- HfO2 (film, ALD film on (100) Si, with Ni): Schottky barrier for electrons (measured) 3.4 eV
- SiC (P63mc, film, (0001) face, 4H, n-type epilayer, as-grown surface, approximate, with Ni): Schottky barrier for electrons (measured) 1.6 eV
- SiC (P63mc, (000-1) face, 4H, n-type, C face, with Ni, 300 K): Schottky barrier for electrons (measured) 1.6 eV
- SiC (P63mc, 4H, Si face, zero-field barrier, with Ni): Schottky barrier for electrons (measured) 1.3 eV
- CdTe (vacuum-cleaved surface, with Ag, 298 K): Schottky barrier for electrons (measured) 0.81 eV
- Si ((111) face, clean cleaved surface, with Pb): Schottky barrier for electrons (measured) 0.72 eV
- GaAs ((100) face, 1e+17 carriers per cm³, n-type, approximate value, with Ni80Fe20, 298 K): Schottky barrier for electrons (measured) 0.8 eV
- Si ((100) face, SOI layer, ideality factor 1.07, with Pt): Schottky barrier for electrons (measured) 0.85 eV
- GaAs ((100) face, n-type, clean surface, with Fe): Schottky barrier for electrons (measured) 0.75 eV
- Si (n-type, zero bias, with Cu, 298 K): Schottky barrier for electrons (measured) 0.58 eV
- Al2O3 (film, higher-barrier interface of thin Al-Al2O3-Al sandwich, corrected for Schottky lowering, with Al): Schottky barrier for electrons (measured) 1.92 eV
- GaAs ((100) face, n-type, clean surface, with Sb): Schottky barrier for electrons (measured) 0.73 eV
- SiC (P63mc, 4H, Si-face, monolayer graphene contact, low-energy e-beam irradiation, with C): Schottky barrier for electrons (measured) 0.556 eV
- GaAs (n-type, highest reported value, with Pd, 300 K): Schottky barrier for electrons (measured) 0.93 eV
- CdS (vacuum cleaved, with Cu, 300 K): Schottky barrier for electrons (measured) 0.36 eV
- InP (n-type, approximate typical value, with In): Schottky barrier for electrons (measured) 0.3 eV
- GaAs ((110) face, 1e+17 carriers per cm³, n-type, metal deposited as preformed clusters, Fermi level below CBM, with Au): Schottky barrier for electrons (measured) 0.33 eV
- Si (mechanically exfoliated graphene contact, n-type Si, approximate, with C, 298 K): Schottky barrier for electrons (measured) 0.41 eV
- Si ((111) face, n-type, not corrected for image-force lowering, with Au): Schottky barrier for electrons (measured) 0.83 eV
- In0.53Ga0.47As (with Nb): Schottky barrier for electrons (measured) 0.08 eV
- SiC ((0001) face, 4H, epitaxial graphene contact, n-type, average of local values, with C): Schottky barrier for electrons (measured) 0.36 eV
- Si (n-type Si, with MnSi1.7): Schottky barrier for electrons (measured) 0.67 eV
- ZnS (with Pd, 300 K): Schottky barrier for electrons (measured) 1.87 eV
- Si (n-type Si, with PtSi): Schottky barrier for electrons (measured) 0.85 eV